Measured properties

| formula | melting point [K], experimental |
|---|---|
| La (cI) | 1193 |